As measured, FeSi (cubic) is found to have a formation enthalpy of -80.4 kJ/mol.
Fe2O3 (R-3c, hematite, 298 K) was studied experimentally, and its formation enthalpy equals -826 kJ/mol.
As measured, ThS2 (Pnma, 298.15 K) is found to have a formation enthalpy of -626 kJ/mol.
As measured, Cr2O3 (298 K) is found to have a formation enthalpy of -1125.5 kJ/mol.
SrCl2 (alpha, 298.15 K) was studied experimentally, and its formation enthalpy equals -828.85 kJ/mol.
As measured, Co(OH)2 (pink, precipitated, 298 K) is found to have a formation enthalpy of -539.7 kJ/mol.
As measured, NiP3 (relative to white phosphorus, 298 K) is found to have a formation enthalpy of -157.8 kJ/mol.
As measured, LiNbO3 is found to have a formation enthalpy of -1338 kJ/mol.
(NH4)4CdCl6 (298 K) was studied experimentally, and its formation enthalpy equals -1655 kJ/mol.
As measured, CuS (covellite, 298.15 K) is found to have a formation enthalpy of -53.1 kJ/mol.
As measured, FeO (298 K) is found to have a formation enthalpy of -268.8 kJ/mol.
C (diamond, from graphite, at 1 atm, 298 K) was studied experimentally, and its formation enthalpy equals 1.9 kJ/mol.